Experimental results

compound, source, unit cell
"V5P3N (P63/mcm, filled Mn5Si3 type)", measured, "a = 6.88 Å, c = 4.771 Å"
BiAl3(PO4)2(OH)6 (waylandite), measured, a = 6.983 Å
PaF5 (tetragonal), measured, "a = 11.53 Å, c = 5.19 Å"
"Pd3Te2 (orthorhombic, Rh3Te2 type)", measured, "a = 7.9 Å, b = 12.687 Å, c = 3.858 Å"